compound	elastic constant C44 (measured) [GPa]
CaF2 (295.5 K)	34
Cu2O (cubic)	11
V (cubic, 100 K)	45
Co (P63/mmc, hcp, adiabatic, 298 K)	76
Gd (P63/mmc, hcp, 298 K)	21
LaB6 (approximate, read from a figure, 80 K)	78
Fe0.83Ga0.17	127
CdTe (F-43m, zinc blende, 77 K)	21
KCl0.832Br0.168 (298 K)	6.1
Al (Fm-3m, fcc, 298 K)	28
ZnS (cubic, 293 K)	46
Ge (Fd-3m, diamond, 300 K)	68
C (P63/mmc, graphite)	5
Te (trigonal)	31
InP (F-43m, film, zinc-blende, epitaxial film about 1 um thick on InP)	44
(NH4)2BeF4 (190 K)	9.9
K0.8Na0.2NbO3 (orthorhombic, [001]c-poled multidomain, constant field)	79
Ag	43
KH2PO4 (tetragonal, 293 K)	13
Y2O3 (cubic, 298 K)	67
CsF (300 K)	7.8
MoS2 (approximate, from bulk shear-mode frequency via linear chain model)	19
Ni (fcc)	124
CaF2 (Fm-3m, CaF2 type, 295.5 K)	34